Values from experiment

In the laboratory, InSb (4 K) shows an elastic constant C44 of 31 GPa.

In the laboratory, NaF (300 K) shows an elastic constant C44 of 28 GPa.

In the laboratory, CdS shows an elastic constant C44 of 16 GPa.

According to lab measurements, HgSe has an elastic constant C44 of 23 GPa.

In the laboratory, ZnSe (cubic) shows an elastic constant C44 of 40 GPa.

In the laboratory, Si (Fd-3m, diamond, 298 K) shows an elastic constant C44 of 80 GPa.

In the laboratory, PbS (Fm-3m, rock salt, 300 K) shows an elastic constant C44 of 17 GPa.

In the laboratory, Zr shows an elastic constant C44 of 36 GPa.

According to lab measurements, Sb (298 K) has an elastic constant C44 of 40 GPa.

In the laboratory, C (Fd-3m, diamond, 12C isotope (100%)) shows an elastic constant C44 of 578 GPa.

According to lab measurements, Mo3Si has an elastic constant C44 of 130 GPa.

According to lab measurements, InAs (F-43m, cubic ZnS structure) has an elastic constant C44 of 40 GPa.

In the laboratory, Se (trigonal, 298 K) shows an elastic constant C44 of 18 GPa.

According to lab measurements, AgBr (bromyrite, 673 K) has an elastic constant C44 of 5.5 GPa.

According to lab measurements, BaTiO3 (ceramic, poled ceramic, poling axis = 3) has an elastic constant C44 of 44 GPa.

In the laboratory, ZnS (F-43m, zinc blende, 298 K) shows an elastic constant C44 of 41 GPa.